Values from experiment

formula, source, refractive index
"Zn2AsO4(OH)(H2O) (at 589 nm, legrandite, greatest principal value)", measured, 1.7
"Fe3(PO4)2(OH)2(H2O)4 (P21/c, at 589 nm, whitmoreite, greatest principal value)", measured, 1.7
LiF (at 800 nm), measured, 1.4
"ZnSO4(H2O)7 (P212121, at 589 nm, goslarite, artificial crystals, least principal value)", measured, 1.5
Ge (at 1907.5 nm), measured, 4.1
"MnS (Fm-3m, at 11000 nm, α)", measured, 2.5
"ThO2 (film, sol-gel dip coating, visible)", measured, 1.9
"MnSiO3 (at 589 nm, rhodonite, anisotropic crystal)", measured, 1.7
"Na3PO4(H2O2)4(H2O)2 (at 589 nm, greatest principal value)", measured, 1.5
CaF2 (at 60 nm), measured, 1.1
"Ca2Ni(AsO4)2(H2O)2 (at 589 nm, least principal value)", measured, 1.7
"Na3MgCO3PO4 (at 589 nm, bradleyite, least principal value)", measured, 1.5
"Ca(H2PO4)2 (at 589 nm, middle principal value)", measured, 1.6
"BeSeO4(H2O)4 (at 589 nm, greatest principal value)", measured, 1.5
"BaTiSi3O9 (at 589 nm, benitoite, mean of highest and lowest indices)", measured, 1.8
"Gd2(MoO4)3 (at 632.8 nm, middle principal value)", measured, 1.8